Laboratory data

Na2ZrSi4O11 (at 589 nm, monoclinic) | measured | refractive index 1.623
H6K3Al5(PO4)8(H2O)13 (at 589 nm, francoanellite, along c) | measured | refractive index 1.515